Task: give the experimental result for MgI2 (CdX2 type (layered), for Mg-I).
Answer: bond length 2.9 Å

Task: give the experimental result for AgI (for Ag-I).
Answer: bond length 2.8 Å

Q: What bond length has been measured for LaCl3(H2O)7 (longer of two bridging La-Cl distances, for La-Cl)?
A: 3 Å.

Q: What bond length has been measured for PuMn2 (Fd-3m, Cu2Mg type, for Mn-Mn)?
A: 2.6 Å.

Task: give the experimental result for H2O (P63/mmc, ice Ih, for O-H).
Answer: bond length 0.98 Å

Task: give the experimental result for TeI4 (shortest (terminal) of three M-X distances in the MX6 octahedron, for Te-I).
Answer: bond length 2.8 Å

Q: What bond length has been measured for Bi1.8Ce0.2Mo3O12 (powder, ordered defect scheelite, Mo(2)-O(3) bond, for Mo-O)?
A: 1.9 Å.

Q: What bond length has been measured for TaSe2 (2H, for Ta-Se)?
A: 2.6 Å.

Task: give the experimental result for ErBa2Cu3O6.99 (Pmmm, orthorhombic, Cu(1)-O(1), chain Cu to apical O, for Cu-O).
Answer: bond length 1.9 Å

Q: What bond length has been measured for PtO2 (α, for Pt-O)?
A: 2.1 Å.

Q: What bond length has been measured for Po (β, rhombohedral, for Po-Po, 348 K)?
A: 3.4 Å.

Q: What bond length has been measured for Mn (cubic, for Mn-Mn, 298 K)?
A: 2.3 Å.

Task: give the experimental result for La2CuO4 (orthorhombic distorted K2NiF4 type, four short planar bonds, for Cu-O).
Answer: bond length 1.9 Å

Q: What bond length has been measured for TlI (yellow orthorhombic, closest Tl-Tl distance, not the Tl-I bond, for Tl-Tl, 298 K)?
A: 3.8 Å.

Task: give the experimental result for FeSb2 (loellingite, for Sb-Sb, 298 K).
Answer: bond length 2.9 Å

Q: What bond length has been measured for SrS (Fm-3m, rock-salt, for Sr-S)?
A: 3 Å.

Q: What bond length has been measured for YbB6 (Pm-3m, CaB6 type, within B6 octahedron, for B-B)?
A: 1.8 Å.

Task: give the experimental result for (NH4)2MnF5 (bridging F, long bond, for Mn-F).
Answer: bond length 2.1 Å

Q: What bond length has been measured for Ba(PO3)2 (P212121, polymetaphosphate, mean over 10-coordinate Ba site, for Ba-O)?
A: 2.9 Å.

Task: give the experimental result for Be3Al2Si6O18 (P6/mcc, beryl, mean of SiO4 tetrahedron, for Si-O).
Answer: bond length 1.6 Å

Task: give the experimental result for CuCrO2 (R-3m, delafossite, for Cu-O).
Answer: bond length 1.8 Å

Q: What bond length has been measured for Xe (fcc, for Xe-Xe)?
A: 4.3 Å.

Task: give the experimental result for SmMn2Ge2 (I4/mmm, ThCr2Si2 type, intralayer distance, for Mn-Mn).
Answer: bond length 2.9 Å

Task: give the experimental result for Ta3SBr7 (Cm, within Ta3 cluster, longer edge, for Ta-Ta).
Answer: bond length 2.9 Å